Reported measurements

- Pb0.98Na0.02Te(MgTe)0.04 (1e+20 carriers per cm³, p-type, 298 K): Seebeck coefficient (lab-measured) 95 μV/K
- InBi (tetragonal): Seebeck coefficient (lab-measured) -5 μV/K
- VO1.23 (Fm-3m, NaCl type): Seebeck coefficient (lab-measured) 22 μV/K